Laboratory data

ZnS (film, at 633 nm) | experimental | refractive index 2.351